Zn2SnO4 | measured | refractive index 2